Reported measurements

composition & method & unit cell \\
\hline
Ca3Hg (Fe3C type) & experiment & a = 8.16 Å, b = 10.15 Å, c = 6.823 Å \\
Mn(TaO3)2 (manganotantalite, orthorhombic, Pcan setting) & experiment & a = 5.77 Å, b = 14.45 Å, c = 5.1 Å \\